Values from experiment

formula, source, bond length [Å]
"Mn2GeO4 (Imma, β, modified spinel, mean, for Ge-O)", measured, 1.77
"Te (trigonal, for Te-Te)", measured, 2.835
"NaAlSi2O6 (C2/c, jadeite, mean, octahedral Al, for Al-O, 300 K)", measured, 1.93
"BN (in-plane bond of layered form, for B-N)", measured, 1.45
"Zn0.3Sn0.7O2 (amorphous, film, for Zn-O)", measured, 2.01
"SiO2 (Cc, α-tridymite, Si9 site, mean over SiO4 tetrahedron, for Si-O)", measured, 1.581
"Ba4Ti2Mn2O12 (R-3m, 12R, M1-O1, central octahedron of face-sharing trimer, mixed Mn/Ti site, for Mn-O)", measured, 1.9051
"PuOI (P4/nmm, PbFCl type, for Pu-I)", measured, 3.44
"Hg2.9AsF6 (within Hg chain, for Hg-Hg)", measured, 2.64
"Zn(PO3)2 (C2/c, polymetaphosphate, mean over 6-coordinate Zn site, for Zn-O)", measured, 2.09
"YBa2Cu3O6.35 (P4/mmm, tetragonal, Cu(1)-O(1) bond, for Cu-O)", measured, 1.786
"In6Se7 (In6Se7 type, average, six-coordinate In, for In-Se)", measured, 2.94
"Y2Ti2O7 (Fd-3m, pyrochlore, for Ti-O)", measured, 1.954
"Gd2Si2O7 (mean over SiO4 tetrahedra, for Si-O)", measured, 1.629
"UTiNb2O10 (shortest bond, in uranyl group, for U-O)", measured, 1.79
"SrRuO3 (long in-plane Ru-O(1) bond, for Ru-O)", measured, 1.9876